Laboratory data

SrRuO3 (itinerant, metallic) by measurement -> magnetic order ferromagnetic
Mn2Hg5 (P4/mbm, tetragonal) by measurement -> magnetic order antiferromagnetic